{"formula": "(Pb0.5Cu0.5)(Sm0.75Ce0.25)2(Sr0.875Sm0.125)2Cu2O9 (ceramic, 1222, oxygen content approximate, nearly single-phase)", "source": "experimental", "superconducting temperature [K]": 26}
{"formula": "Tc0.75Mo0.25 (approximate value)", "source": "experimental", "superconducting temperature [K]": 15}
{"formula": "Ta (dirty, mean free path 1.3 nm)", "source": "experimental", "superconducting temperature [K]": 4.1}
{"formula": "LuRuB2", "source": "experimental", "superconducting temperature [K]": 9.9}
{"formula": "Ag0.63Al0.37", "source": "experimental", "superconducting temperature [K]": 0.11}
{"formula": "(Mo0.8Re0.2)80P10B10 (amorphous, metallic glass)", "source": "experimental", "superconducting temperature [K]": 8.7}
{"formula": "HgBa2Ca2Cu3O9", "source": "experimental", "superconducting temperature [K]": 134}
{"formula": "LiTi2O4 (approximate)", "source": "experimental", "superconducting temperature [K]": 14}
{"formula": "Nb3Ge", "source": "experimental", "superconducting temperature [K]": 22}
{"formula": "K3C60 (12C isotope)", "source": "experimental", "superconducting temperature [K]": 19}
{"formula": "Ni0.3135Zr0.6365Ti0.05 (amorphous)", "source": "experimental", "superconducting temperature [K]": 2.7}
{"formula": "YBa2Cu3O7 (hole-doped, resistive transition)", "source": "experimental", "superconducting temperature [K]": 93}
{"formula": "Tl2Ba2CuO5.9 (most oxygen-deficient sample, oxygen content approximate)", "source": "experimental", "superconducting temperature [K]": 80}
{"formula": "YBa2Cu3O6.5 (Pmmm)", "source": "experimental", "superconducting temperature [K]": 60}
{"formula": "YBa2Cu3O7 (ceramic, orthorhombic distorted perovskite, onset; oxygen content 7-y, y not determined; sintered in O2)", "source": "experimental", "superconducting temperature [K]": 92}
{"formula": "Mo0.25Re0.25Ru0.25Pd0.125Pt0.125C0.22 (fcc)", "source": "experimental", "superconducting temperature [K]": 1.9}
{"formula": "Mo3(Se0.6Te0.4)4 (Mo3Se4 type, upper end of transition width, zero pressure)", "source": "experimental", "superconducting temperature [K]": 4.6}
{"formula": "Bi2Sr2CuO6 (nominal oxygen content)", "source": "experimental", "superconducting temperature [K]": 10}
{"formula": "BiPd", "source": "experimental", "superconducting temperature [K]": 3.7}
{"formula": "MoS2Sr0.11(NH3)0.4 (ammonia-intercalated, overall analysed composition)", "source": "experimental", "superconducting temperature [K]": 5.2}
{"formula": "Nb3Ge (film, ion-beam sputtered, annealed at 750 C, highest value)", "source": "experimental", "superconducting temperature [K]": 16}
{"formula": "Nb76.3Sn7.1Al14.3Ge2.3 (Pm-3n, Cr3Si type)", "source": "experimental", "superconducting temperature [K]": 14}
{"formula": "Bi2Sr2Ca2Cu3O10 (film, high-Tc phase (2223), zero resistance, as-deposited film, estimated Bi content 2.00, oxygen content not determined)", "source": "experimental", "superconducting temperature [K]": 86}
{"formula": "V (film, thin film)", "source": "experimental", "superconducting temperature [K]": 6}
{"formula": "PrMo6S8 (Chevrel)", "source": "experimental", "superconducting temperature [K]": 4}
{"formula": "Sm1.2Mo6S8 (R-3, Chevrel)", "source": "experimental", "superconducting temperature [K]": 2.9}
{"formula": "Nb3Si (Pm-3n, A15)", "source": "experimental", "superconducting temperature [K]": 19}
{"formula": "YBa2Cu3O7 (film, in situ film on MgO, sintered at 720 C)", "source": "experimental", "superconducting temperature [K]": 87}
{"formula": "SiC (heavily aluminium-doped)", "source": "experimental", "superconducting temperature [K]": 1.5}
{"formula": "YBa2Cu3O6.35 (underdoped)", "source": "experimental", "superconducting temperature [K]": 39}
{"formula": "W2Zr (Fd-3m, C15)", "source": "experimental", "superconducting temperature [K]": 2.2}
{"formula": "Zn (hcp)", "source": "experimental", "superconducting temperature [K]": 0.83}